Reported measurements

compound	elastic constant C26 (experimental) [GPa]
KY(WO4)2 (dielectric axes frame, X=Nm, Y=Ng, Z=Np)	-2.7